Measured properties

- Ca2Al2SiO7(H2O)8 (stratlingite): density (lab-measured) 1.94 g/cm³
- SiO2 (moganite): density (lab-measured) 2.55 g/cm³